Experimental results

As measured, SiC (P63mc, film, (0001) face, 4H, n-type, as deposited, with Ni) is found to have a Schottky barrier for electrons of 1.6 eV.